composition, source, ferroelectric Curie temperature [K]
"Pb0.974Ge0.026Te (5.2e+17 carriers per cm³, p-type, from soft-mode frequency, cubic to rhombohedral)", measured, 53